Measurements on Mn3Zn0.96N (R-3, polycrystal, M_NTE antiferromagnetic, trigonal, magnetic cell, sqrt2 x cubic a, 160 K) yield a unit cell of a = 5.531 Å.

By experiment, one obtains for Na2B4O5(OH)4(H2O)3 (R32, tincalconite, synthetic) a unit cell of a = 11.09 Å, c = 21.07 Å.

By experiment, one obtains for Al2Se3 a unit cell of a = 3.89 Å, c = 6.3 Å.

Measurements on LuI3 (BiI3 type) yield a unit cell of a = 7.39 Å, c = 20.71 Å.

Measurements on Rb2ZnSn3S8 (α, triclinic) yield a unit cell of a = 7.352 Å, b = 7.975 Å, c = 15.141 Å.

Measurements on CuZn2GaSe4 (F-43m, sphalerite) yield a unit cell of a = 5.653 Å.

Measurements on Nd6MnGe2S14 (P63) yield a unit cell of a = 10.13 Å, c = 5.76 Å.

By experiment, one obtains for Ti3SiC2 (312 MAX phase) a unit cell of a = 3.067 Å, c = 17.671 Å.

By experiment, one obtains for KAl11O17 (P63/mmc, KFe11O17 type) a unit cell of c = 22.71 Å.

By experiment, one obtains for Rb3Na3Sc2(MoO4)6 a unit cell of a = 10.795 Å, b = 12.497 Å, c = 18.652 Å.

By experiment, one obtains for Sr2IrO4 (I41/acd) a unit cell of a = 5.494 Å, c = 25.796 Å.

By experiment, one obtains for (ZrO2)92(Y2O3)7.8(Tb4O7)0.2 (Fm-3m, powder, cubic (c-ZrO2), as-grown, before annealing) a unit cell of a = 5.138 Å.

By experiment, one obtains for LaPt2Ge2 a unit cell of a = 10.037 Å, b = 4.508 Å, c = 8.987 Å.

Measurements on Cd2VPO7 yield a unit cell of a = 4.712 Å, b = 10.791 Å, c = 5.62 Å.

Measurements on Co2.061Cr0.939O4 (Fd-3m, spinel) yield a unit cell of a = 8.196 Å.

Measurements on FeSe2 (Pa-3, pyrite, FeSe2-x, x from 0 to 0.05, high-pressure synthesis) yield a unit cell of a = 5.786 Å.

Measurements on ZnCl2 (β) yield a unit cell of a = 6.54 Å, b = 11.31 Å, c = 12.33 Å.

By experiment, one obtains for MoSi2 (C11 tetragonal) a unit cell of a = 3.2 Å, c = 7.861 Å.

Measurements on Gd3Ga5O12 (Ia-3d, powder, garnet) yield a unit cell of a = 12.373 Å.

By experiment, one obtains for PrTiO3 (orthorhombic) a unit cell of a = 5.49 Å, b = 5.724 Å, c = 7.798 Å.

Measurements on K2NaBi(NO2)6 (cubic) yield a unit cell of a = 10.88 Å.

Measurements on Ba10(ReO5)6I2 (P63cm, apatite) yield a unit cell of a = 10.932 Å, c = 7.776 Å.

By experiment, one obtains for PbTe (Fm-3m, rock-salt) a unit cell of a = 6.439 Å.

Measurements on Sn (β (tetragonal)) yield a unit cell of a = 5.83 Å, c = 3.18 Å.